Measured properties

SrAlF5 | measured | ferroelectric Curie temperature 695 K
Ba5HoTi3V7O30 (polycrystal, at 1 MHz) | measured | ferroelectric Curie temperature 498 K
GdMnO3 (film, tetragonal, strained film up to 35 nm thick on (001) SrTiO3) | measured | ferroelectric Curie temperature 32 K
RbH2PO4 (extrapolated onset) | measured | ferroelectric Curie temperature 142.1 K
BaTiO3 (perovskite, cubic to tetragonal transition) | measured | ferroelectric Curie temperature 403 K
SrK2Nb5O14F (tetragonal tungsten bronze) | measured | ferroelectric Curie temperature 95 K
Bi2WO6 | measured | ferroelectric Curie temperature 1223 K
LiTaO3 | measured | ferroelectric Curie temperature 900 K
BaTiO3 (cubic-to-tetragonal transition) | measured | ferroelectric Curie temperature 393 K
Sr3Nb4TiO15 (tetragonal tungsten bronze type) | measured | ferroelectric Curie temperature 403 K
Ba2NaNb5O15 | measured | ferroelectric Curie temperature 856 K
BaTi0.95Zr0.05O3 (ceramic) | measured | ferroelectric Curie temperature 378 K